Reported measurements

Q: What diffusion prefactor D0 has been measured for Zr (β, solid solution range, for N, 1193 to 1913 K)?
A: 0.015 cm²/s.